Experimental results

Ni (300 K) | measured | Seebeck coefficient -20.2 μV/K
V8O15 (metallic phase above the metal-semiconductor transition, rounded characteristic value) | measured | Seebeck coefficient -20 μV/K